Laboratory data

AlAs (F-43m, zincblende) by measurement -> Vickers hardness 5 GPa
Ti4AlN3 (polycrystal, dense bulk, annealed at 1300 C) by measurement -> Vickers hardness 2.7 GPa
Si3N4 (ceramic, spark plasma sintered at 1650 °C) by measurement -> Vickers hardness 18.3 GPa
ZnSe (F-43m, sphalerite, approximate value, 298 K) by measurement -> Vickers hardness 1.4 GPa
Si3N4 (ceramic, 10 kg load, 4 wt% Y2O3 additive, 298 K) by measurement -> Vickers hardness 16 GPa
La (hexagonal) by measurement -> Vickers hardness 0.491 GPa
ZrO2 by measurement -> Vickers hardness 11.7 GPa
MgO (polycrystal, approximate, 0.05-0.1 kg load, 295 K) by measurement -> Vickers hardness 8 GPa
OsB2 (Pmmn, (001) face, orthorhombic, RuB2 type, 60 g load) by measurement -> Vickers hardness 35.3 GPa
Fe78Si9B13 (amorphous, melt-spun ribbon annealed 20 min at 523 K, 0.0025 N load) by measurement -> Vickers hardness 11.16 GPa
CuAl2 (θ, load-independent hardness, corrected for indentation size effect) by measurement -> Vickers hardness 3.94 GPa
TaC (ceramic) by measurement -> Vickers hardness 18.2 GPa